Experimental results

Experiment gives Pr (polycrystal, β, for Zn, 1095 to 1194 K) a diffusion prefactor D0 of 0.63 cm²/s.

Experiment gives CuZn (β-brass, effective value, partly ordered, long-range order 0.55-0.78, for Cu, 654 to 715 K) a diffusion prefactor D0 of 180 cm²/s.

Experiment gives Mg2SiO4 (for O, 1573 to 1873 K) a diffusion prefactor D0 of 2.3e-06 cm²/s.

Experiment gives W (bcc, for W) a diffusion prefactor D0 of 1.9 cm²/s.